Experimental results

Experiment gives Rb4Ce(SO4)4(H2O)3 (at 589 nm, least principal value) a refractive index of 1.552.
Experiment gives Ca2ThSi8O20 (at 589 nm, ekanite, optically isotropic sample) a refractive index of 1.597.
Experiment gives Y3Al5O12 (Ia-3d, ceramic, at 656.3 nm, garnet) a refractive index of 1.827.
Experiments find that TiO2 (I41/amd, anatase, mean index) has a refractive index of 2.52.
Experiment gives InP (near the absorption edge, 298 K) a refractive index of 3.4.
Experiments find that MnFe2(PO4)2(OH)2(H2O)8 (P-1, at 589 nm, stewartite, least principal value) has a refractive index of 1.63.
Experiment gives MgO (polycrystal, at 1000 nm, Intran 5) a refractive index of 1.723.
Experiment gives Fe3O4 (Fd-3m, at 589 nm, magnetite, spinel type) a refractive index of 2.42.
Experiment gives LaNbO4 (fergusonite, least principal value) a refractive index of 2.077.
Experiment gives Al2O3 (at 667.8 nm, ruby, ruby, 0.05 wt% Cr, in the basal plane, 295 K) a refractive index of 1.7645.
Experiments find that K2SnCl6 (Fm-3m, at 589 nm, I1_1 type) has a refractive index of 1.6574.
Experiments find that Na3AlF6 (film, at 630 nm, electron-beam evaporated, 240 C bake) has a refractive index of 1.31.
Experiment gives CaB2O4(H2O)4 (at 589 nm, frolovite, greatest principal value) a refractive index of 1.586.
Experiment gives Na3ScF6 (at 589 nm, β, along c) a refractive index of 1.374.
Experiments find that S (at 589 nm, biaxial sulfur, middle principal value) has a refractive index of 2.043.
Experiment gives Se (amorphous, at 2000 nm) a refractive index of 2.45.
Experiments find that Ca3(CO3)2Cl2(H2O)6 (at 589 nm, greatest principal value) has a refractive index of 1.548.
Experiment gives SiO2 (at 434.048 nm, quartz, along c, 293 K) a refractive index of 1.5634.
Experiment gives KSiLaO4 (at 589 nm, in the basal plane) a refractive index of 1.867.
Experiments find that NaBePO4 (at 589 nm, greatest principal value) has a refractive index of 1.561.
Experiments find that BeAl2O4 (Pnma, at 589 nm, chrysoberyl, middle principal value) has a refractive index of 1.748.
Experiment gives Al2O3 (corundum, ruby) a refractive index of 1.779.
Experiments find that InP (at 652 nm, 300 K) has a refractive index of 3.41.
Experiment gives CaMnSiO4 (at 589 nm, glaucochroite, greatest principal value) a refractive index of 1.735.